Experimental results

| composition | Néel temperature [K], lab-measured |
|---|---|
| Co3O4 (normal spinel) | 29.92 |